In the laboratory, Cu2O shows a formation enthalpy of -165.9 kJ/mol.